Laboratory data

Task: give the experimental result for Pr2Br5.
Answer: magnetic order antiferromagnetic

Q: What magnetic order has been measured for CoBr2 (metamagnetic)?
A: antiferromagnetic.